Values from experiment

compound & method & hyperfine field [kOe] \\
\hline
Co1.21Fe1.68Sb0.12O4 (spinel, octahedral site, mean of distribution, for Sb, 100 K) & experiment & 165 \\
Fe3B7O13Br (trigonal boracite, site A, for Fe, 14.9 K) & experiment & 122 \\
RbFeS2 (for Fe, 77 K) & experiment & 192 \\
ErAl3 (hexagonal, higher-field Er site of two, extrapolated to 0 K, for Er, 0 K) & experiment & 6450 \\
Sr2FeMoO6 (polycrystal, tetragonal double perovskite, second component, partly disordered, annealed 1100 C, for Fe, 10 K) & experiment & 498 \\
Fe3O4 (Fd-3m, spinel, A site Fe3+, for Fe, 298 K) & experiment & 489 \\
CrI3 (for I, 21 K) & experiment & 25 \\
Fe0.7Ru0.3 (P63/mmc, hcp, approximate, same value across 15-30 at.% Ru, for Fe, 6 K) & experiment & 11 \\
Ho (P63/mmc, polycrystal, hcp, dilute 111Cd impurity, low-field site, for Cd, 4.2 K) & experiment & 139 \\
V0.1Fe0.9 (polycrystal, V nucleus, as-cast, 9.0 wt.% V, from nuclear specific heat, for V) & experiment & 80 \\
Er6Fe23H21 (weighted average over Fe sites, for Fe, 4.2 K) & experiment & 319 \\
(NH4)2FeF5 (β, site 2 (20% of Fe), for Fe, 4.2 K) & experiment & 428 \\